Values from experiment

composition & method & resistivity [μΩ cm] \\
\hline
Ni3Al (Pm-3m, L1_2, smoothed values, 300 K) & experiment & 33 \\